Measured properties

## TiO2 (P42/mnm, rutile)
Measured results
elastic constant C12: 176.6 GPa

## Fe (Im-3m, bcc, adiabatic, 300 K)
Measured results
elastic constant C12: 136 GPa

## GaAs (293 K)
Measured results
elastic constant C12: 53.5 GPa

## NaI (Fm-3m, NaCl structure, adiabatic, 4.2 K)
Measured results
elastic constant C12: 7.98 GPa

## PbMoO4 (wulfenite, 298 K)
Measured results
elastic constant C12: 68 GPa

## W (293 K)
Measured results
elastic constant C12: 205.8 GPa

## GaP (F-43m, zinc blende, 300 K)
Measured results
elastic constant C12: 62.03 GPa

## SiO2 (α-quartz, constant electric field, average of literature values, 298 K)
Measured results
elastic constant C12: 7.1 GPa

## Fe (Im-3m, bcc, extrapolated to 0 K, 0 K)
Measured results
elastic constant C12: 146.5 GPa

## Ti44Al56
Measured results
elastic constant C12: 72 GPa

## AgGaS2
Measured results
elastic constant C12: 58.4 GPa

## Er (P63/mmc, hcp, adiabatic, 298 K)
Measured results
elastic constant C12: 30.5 GPa

## SiO2 (α-cristobalite)
Measured results
elastic constant C12: 4 GPa

## GaAs
Measured results
elastic constant C12: 54 GPa

## GaN (P63mc, film, wurtzite, 298 K)
Measured results
elastic constant C12: 135 GPa

## RbCl (Fm-3m, NaCl structure, adiabatic, 298 K)
Measured results
elastic constant C12: 6.15 GPa

## In (bct, 300 K)
Measured results
elastic constant C12: 39.7 GPa

## Ag0.96Au0.04 (294 K)
Measured results
elastic constant C12: 92.66 GPa

## Mo (Im-3m, bcc (A2))
Measured results
elastic constant C12: 167 GPa

## SiC (α, 298 K)
Measured results
elastic constant C12: 92 GPa

## ZnO (zincite, constant electric field, 298 K)
Measured results
elastic constant C12: 117.7 GPa

## CaF2 (cubic, 298 K)
Measured results
elastic constant C12: 45 GPa

## Eu8Ga16Ge30 (298 K)
Measured results
elastic constant C12: 41 GPa

## KF (Fm-3m, rock salt)
Measured results
elastic constant C12: 14.9 GPa

## KAlSi3O8 (feldspar (microcline), monoclinic setting, 298 K)
Measured results
elastic constant C12: 43.8 GPa

## Ni3Al (Pm-3m, L1_2, 298 K)
Measured results
elastic constant C12: 148 GPa

## GaSe
Measured results
elastic constant C12: 29 GPa

## Mo (adiabatic, 500 K)
Measured results
elastic constant C12: 168.2 GPa

## Cu (fcc)
Measured results
elastic constant C12: 122.1 GPa

## CaO (200 K)
Measured results
elastic constant C12: 62 GPa

## Y3Fe5O12 (Ia-3d, garnet, 298 K)
Measured results
elastic constant C12: 107.7 GPa

## Ge (Fd-3m, diamond, 273 K)
Measured results
elastic constant C12: 48.45 GPa